Values from experiment

formula & method & density [g/cm³] \\
\hline
Cu(UO2)2(PO4)2(H2O)8 (P4/nmm, metatorbernite, calculated from X-ray cell) & experiment & 3.76 \\
KSmO2 (R-3m, α-NaFeO2 type) & experiment & 5.45 \\
Hg2Cl2 (calomel, 298 K) & experiment & 7.15 \\
CuFe2(PO4)2(OH)2 (P21/c, hentschelite) & experiment & 3.79 \\
MgCr2O4 (spinel) & experiment & 4.4 \\
Ge (tetragonal high density form, high-density form obtained above 120 kbar) & experiment & 5.88 \\
Fe3.2Al1.6Si3.2O12 (majorite) & experiment & 4.41 \\
Ga (Cmce, α, calculated from lattice constants, 298 K) & experiment & 5.91 \\
SiO2 (C2/c, coesite, approximate value) & experiment & 2.9 \\
RbCl (Fm-3m, rock salt, X-ray density, 300 K) & experiment & 2.797 \\
Ge(SeO3)2 (β, cubic, X-ray density from lattice parameters) & experiment & 4.64 \\
Al2O3 & experiment & 3.85 \\
Th(OH)3(NO3)(H2O)1.5 (precipitated phase, composition by chemical analysis) & experiment & 3.44 \\
Cs2ZnGe3Se8 (orthorhombic, calculated from X-ray cell) & experiment & 4.647 \\
NH4I3 & experiment & 3.75 \\
SmN & experiment & 8.495 \\